Reported measurements

When W (chemisorption, for N2) is measured, the heat of adsorption is 354.41 kJ/mol.

When Pd ((100) face, for CO) is measured, the heat of adsorption is 145 kJ/mol.

Researchers measured Ag (for N2) and found that its heat of adsorption is 15.1 kJ/mol.

Researchers measured Fe ((100) face, bcc, initial or plateau value at low coverage, for H2) and found that its heat of adsorption is 100 kJ/mol.

When USb3O10 (powder, butadiene, strong adsorption sites, for C4H6) is measured, the heat of adsorption is 97.9 kJ/mol.

When Pt ((100) face, initial heat, low coverage, for CO) is measured, the heat of adsorption is 215 kJ/mol.

Researchers measured W (initial heat on filament, dissociative, per N2, for N2, 298 K) and found that its heat of adsorption is 314 kJ/mol.

Researchers measured W (initial heat of chemisorption, for O2) and found that its heat of adsorption is 811.2 kJ/mol.

When Pt (film, propylene, for C3H6) is measured, the heat of adsorption is 176 kJ/mol.

Researchers measured Fe (approximate value, for CO) and found that its heat of adsorption is 180 kJ/mol.

When Nb (polycrystal, zero coverage limit, for CO, 298 K) is measured, the heat of adsorption is 553 kJ/mol.

When Mo (film, initial heat, for O2, 300 K) is measured, the heat of adsorption is 722 kJ/mol.

Researchers measured Zr (polycrystal, low coverage, for N2, 298 K) and found that its heat of adsorption is 630 kJ/mol.

Researchers measured Ni ((111) face, dissociative, initial, for H2) and found that its heat of adsorption is 95 kJ/mol.

Researchers measured Ag ((111) face, molecular, initial, weaker of two states listed, for O2) and found that its heat of adsorption is 11 kJ/mol.

When Nb (polycrystal, zero coverage limit, for CO2, 298 K) is measured, the heat of adsorption is 626 kJ/mol.

When Pt ((111) face, for CO) is measured, the heat of adsorption is 138.6 kJ/mol.

When W (dissociative, for O2) is measured, the heat of adsorption is 770 kJ/mol.

When NaCl (second-law, tracer amounts, for ZrCl4) is measured, the heat of adsorption is 99 kJ/mol.

When Pt (molecular adsorption, for CO, 298 K) is measured, the heat of adsorption is 188.3 kJ/mol.

When NaCl (second-law, tracer amounts, for OsCl4) is measured, the heat of adsorption is 101 kJ/mol.

When Fe (initial heat of chemisorption, for N2) is measured, the heat of adsorption is 167.2 kJ/mol.

Researchers measured MgO (film, (100) face, initial heat at low coverage, approximate, for Pb, 298 K) and found that its heat of adsorption is 100 kJ/mol.

When Nb ((100) face, for H2) is measured, the heat of adsorption is 110.8 kJ/mol.

Researchers measured Fe3O4 (film, (111) face, desorption energy, chemisorbed styrene, for C8H8) and found that its heat of adsorption is 118 kJ/mol.

Researchers measured Co (polycrystal, zero coverage limit, for H2, 298 K) and found that its heat of adsorption is 101 kJ/mol.

When Ni ((111) face, for N2) is measured, the heat of adsorption is 20 kJ/mol.

When C (graphite, for Kr) is measured, the heat of adsorption is 11.7 kJ/mol.

When Mo ((100) face, desorption energy, dissociated beta-state, for N2) is measured, the heat of adsorption is 364 kJ/mol.

When Ni ((100) face, initial heat, vanishing coverage, dissociative, for H2) is measured, the heat of adsorption is 96.3 kJ/mol.

Researchers measured Ni ((111) face, desorption activation energy, for H2O) and found that its heat of adsorption is 41 kJ/mol.

Researchers measured Pd (step sites, (100) vicinal 3.7 deg, <430> steps, zero coverage limit, for Xe) and found that its heat of adsorption is 40.6 kJ/mol.